Experimental results

- Ho (along [10-10], 4.2 K): saturation magnetisation (experimental) 3.8 T
- Gd0.21(Fe0.77Co0.23)0.79 (amorphous, film, evaporated film, 298 K): saturation magnetisation (experimental) 0.225 T
- Fe0.5Co0.5 (nominal 50% Co): saturation magnetisation (experimental) 2.4 T
- Ba3Cu2Fe24O41 (Z-type hexagonal ferrite, 293 K): saturation magnetisation (experimental) 0.31 T
- Fe0.45Ni0.10Pt0.45 (P4/mmm, film, L1_0, 298 K): saturation magnetisation (experimental) 1.382 T
- Y2.6Sm0.4Fe3.8Ga1.2O12 (film, garnet): saturation magnetisation (experimental) 0.024 T
- Fe0.717Al0.283 (bcc, 16 wt% Al): saturation magnetisation (experimental) 0.78 T
- CdCr2Se4 (extrapolated to 0 K, 0 K): saturation magnetisation (experimental) 0.45 T
- Fe (technical-purity iron): saturation magnetisation (experimental) 2.15 T
- LaCo5 (P6/mmm, CaCu5 type, 4.2 K): saturation magnetisation (experimental) 0.92 T
- Fe2O3 (γ, 298 K): saturation magnetisation (experimental) 0.524 T
- Ni45Fe55 (film): saturation magnetisation (experimental) 1.5 T
- Fe78Cr2B20 (amorphous, spontaneous polarisation, metallic glass, 298 K): saturation magnetisation (experimental) 1.4 T
- Co (300 K): saturation magnetisation (experimental) 1.759 T
- La0.75Ca0.25MnO3 (orthorhombic): saturation magnetisation (experimental) 0.6364 T
- Gd0.12Co0.88 (amorphous, film, evaporated film, 298 K): saturation magnetisation (experimental) 0.49 T
- Y1.03Gd1.29Yb0.68Al0.7Fe4.3O12 (Ia-3d, garnet): saturation magnetisation (experimental) 0.0175 T
- Fe2.4Ti0.6O4 (inverse spinel, 298 K): saturation magnetisation (experimental) 0.157 T
- CrO2 (extrapolated to 0 K, 0 K): saturation magnetisation (experimental) 0.76 T
- Ni45Fe55 (film, electroplated): saturation magnetisation (experimental) 1.5 T
- Gd (0 K): saturation magnetisation (experimental) 2.589 T
- Ni0.81Fe0.19 (film): saturation magnetisation (experimental) 0.9 T
- Y3Fe5O12 (garnet, commercial microwave ferrite G-113): saturation magnetisation (experimental) 0.178 T
- BaFe12O19 (298 K): saturation magnetisation (experimental) 0.478 T
- Bi0.5Ca2.5Fe3.75V1.25O12 (garnet, 293 K): saturation magnetisation (experimental) 0.04 T
- Co0.82Cr0.18 (film): saturation magnetisation (experimental) 0.478 T
- Fe0.936Si0.064 (3.3% Si by weight): saturation magnetisation (experimental) 2 T
- NdFe10.5V1.5N (I4/mmm, ThMn12 type, 298 K): saturation magnetisation (experimental) 1.34 T
- Fe0.834Al0.166 (slow-cooled to room temperature): saturation magnetisation (experimental) 1.67 T
- YFe11.5Mo0.5 (tetragonal): saturation magnetisation (experimental) 1.16 T
- FeBO3 (300 K): saturation magnetisation (experimental) 0.0115 T
- Er2Eu1Ga0.7Fe4.3O12 (Ia-3d, garnet): saturation magnetisation (experimental) 0.0297 T